Task: give the experimental result for Ga2S3 (β, defect wurtzite).
Answer: unit cell a = 3.685 Å, c = 6.028 Å

Q: What unit cell has been measured for Na2NiCoF7 (orthorhombic weberite type, 298 K)?
A: a = 7.2 Å, b = 10.24 Å, c = 7.4 Å.

Q: What unit cell has been measured for Dy0.4Er0.6Al2?
A: a = 7.81 Å.

Q: What unit cell has been measured for BaTiSi3O9 (benitoite)?
A: a = 6.641 Å, c = 9.76 Å.

Task: give the experimental result for Ti0.79In0.21 (P63/mmc, Mg3Cd type (D0_19)).
Answer: unit cell a = 5.89 Å, c = 4.76 Å

Q: What unit cell has been measured for Na (bcc)?
A: a = 4.22 Å.

Task: give the experimental result for La3Ni13B2 (P6/mmm, 298 K).
Answer: unit cell c = 10.986 Å

Task: give the experimental result for Ca8MgLa(PO4)7 (R3c, powder, whitlockite-related, Eu-doped sample, hexagonal axes).
Answer: unit cell a = 10.388 Å, c = 37.23 Å